| formula | size of the valence band offset [eV], measured |
|---|---|
| In0.52Al0.48As (with In0.53Ga0.47As, 298 K) | 0.21 |
| InP (with In0.53Ga0.47As, In0.53Ga0.47As's edge is higher) | 0.4 |
| Ge (film, (110) face, Ge on GaAs (110) (1x1), 14 A Ge, with GaAs, Ge's edge is higher) | 0.57 |
| Si3N4 (amorphous, film, with SiO2, Si3N4's edge is higher) | 2.8 |
| GaAs ((100) face, As-rich initial GaAs surface, sputter-annealed, with Ge) | 0.66 |
| ZnTe (with Ge, Ge's edge is higher) | 0.95 |
| Si (amorphous, film, Si side is hydrogenated a-Si:H (about 5-10 at% H), Ge side is unhydrogenated a-Ge, with Ge, Ge's edge is higher) | 0.2 |
| Pr2O3 (film, with Si) | 1.1 |
| Si ((001) face, 1 nm thick SiO2 film, with SiO2) | 4.4 |
| ZnO (film, sputtered ZnO, with GaN, GaN's edge is higher) | 0.5 |
| InAs (with GaSb, GaSb's edge is higher) | 0.46 |
| Ge (Si overlayer on f substrate, with Si, Ge's edge is higher) | 0.17 |
| MoS2 (monolayer, monolayer heterobilayer with finite twist angle, at K, with WSe2, WSe2's edge is higher) | 0.83 |
| Al2O3 (film, ALD Al2O3, with GaN) | 1.2 |
| (Al0.50Ga0.50)2O3 (film, Al2O3 deposited by ALD, with Al2O3, (Al0.50Ga0.50)2O3's edge is higher) | 0.33 |
| Si (with GaN) | 1.8 |